formula, source, unit cell
"Bi2Sr2CuO6 (Bi2201, pseudotetragonal, approximate)", lab-measured, "a = 5.4 Å, b = 5.4 Å, c = 24.4 Å"
"Y3Al5O12 (Ia-3d, powder, garnet)", lab-measured, a = 11.98 Å
"UNI (P4/nmm, PbFCl type)", lab-measured, "a = 3.99 Å, c = 9.206 Å"
Cu(UO2)2(OH)2(SO4)2(H2O)8 (johannite), lab-measured, "a = 8.903 Å, b = 9.499 Å, c = 6.812 Å"
"Ca(Li0.5Os0.5)O3 (Fm-3m, (NH4)3FeF6 type)", lab-measured, a = 7.83 Å
"ThHg3 (P63/mmc, A3)", lab-measured, "a = 3.361 Å, c = 4.905 Å"
Tl2Ba2CuO6 (orthorhombic Tl-2201), lab-measured, "a = 5.473 Å, b = 5.483 Å, c = 23.277 Å"
"Pu (I4/mmm, δ', from linear fit to measured data, high purity, 723 K)", lab-measured, "a = 3.326 Å, c = 4.463 Å"
"V3Si (Pm-3n, polycrystal, A15, Si-poor V3Si, sample contains parasitic second phase)", lab-measured, a = 4.738 Å
"NpBe13 (Fm-3c, NaZn13 type)", lab-measured, a = 10.266 Å
GeAsSe (orthorhombic), lab-measured, a = 5.07 Å
"Ca3SiO5 (R3m, powder, R, hexagonal axes, 1373 K)", lab-measured, "a = 7.15 Å, c = 25.56 Å"
"YCo2B2 (I4/mmm, 298 K)", lab-measured, a = 3.56 Å
"Ge0.07GaN (P63mc, film, wurtzite, sputtered at 400 C, 120 W)", lab-measured, "a = 3.18 Å, c = 5.17 Å"
"Co2TiSn (Fm-3m, L2_1)", lab-measured, a = 6.07 Å
LuC2 (orthorhombic LuC2 type), lab-measured, "a = 12.4 Å, b = 27.3 Å, c = 6.87 Å"
"Ca(UO2)2(PO4)2(H2O)6 (P4/nmm, meta-autunite)", lab-measured, "a = 6.96 Å, c = 8.4 Å"
"FePt (Fm-3m, film, disordered fcc, approximate, as sputtered at room temperature)", lab-measured, a = 3.82 Å
"V2N (hexagonal, N-rich limit)", lab-measured, "a = 2.841 Å, c = 4.55 Å"
(UO)2ErS3 (I4/mmm), lab-measured, "a = 3.785 Å, c = 20.83 Å"
"Ba3Er(PO4)3 (I-43d, powder, eulytite)", lab-measured, a = 10.46 Å
"GdMnO3 (film, orthorhombic, 44 nm film on (110) SrTiO3, thin twinned minority layer, 298 K)", lab-measured, a = 5.72 Å
Te2MoO7 (α), lab-measured, "a = 4.25 Å, b = 8.6 Å, c = 15.9 Å"
"NaTaO3 (orthorhombic, 298 K)", lab-measured, "a = 5.513 Å, b = 5.494 Å"
"Pb3In6.67S13 (B2/m setting, unique axis c, gamma 91.3 deg)", lab-measured, "a = 38.13 Å, b = 13.81 Å, c = 3.87 Å"
"Gd3Sc2Al3O12 (Ia-3d, garnet, lightly Cr-doped, slightly off-stoichiometric, low end of variation along crystal)", lab-measured, a = 12.397 Å
Na2GeO3 (hexagonal), lab-measured, "a = 6.26 Å, c = 4.92 Å"
"MnO2 (P42/mnm, pyrolusite (β, rutile type))", lab-measured, "a = 4.39 Å, c = 2.87 Å"
"V3Rh5 (ε, orthorhombic)", lab-measured, b = 9.268 Å
Ti1.25S2 (12-layer hexagonal), lab-measured, "a = 3.43 Å, c = 34.3 Å"
"SnO2 (film, tetragonal, undoped, nanocrystalline, 6.6 nm crystallites, strained, 298 K)", lab-measured, a = 4.728 Å
"PdAuScAl (Fm-3m, powder, Heusler-type, Pd-Au disordered, 300 K)", lab-measured, a = 6.442 Å